Mo3Re is a metal ($E_g$ = 0 eV). Hf5Re24 is a metal, with no band gap. Re3B is metallic, so its band gap is 0 eV. HfRe2 is a metallic conductor, and has no band gap.